compound & method & bond length [Å] \\
\hline
Al (for Al-Al) & experiment & 2.9 \\
CrCl2 (four short bonds of 4+2 coordination, for Cr-Cl) & experiment & 2.4 \\
(NH4)4Mo2Br8 (for Mo-Mo) & experiment & 2.1 \\
Fe (Fm-3m, γ, A1 (fcc), for Fe-Fe, 1189 K) & experiment & 2.6 \\